[measured] SbI3 (298 K): formation enthalpy = -22.8 kcal/mol
[measured] CdCl2: formation enthalpy = -93.24 kcal/mol
[measured] NaBH4 (Fm-3m, face-centred cubic, 298 K): formation enthalpy = -43.8 kcal/mol
[measured] CrICl2 (298 K): formation enthalpy = -100 kcal/mol
[measured] LaCl3 (298 K): formation enthalpy = -256.18 kcal/mol